Measured properties

composition, source, Curie temperature [K]
FeBO3, measured, 348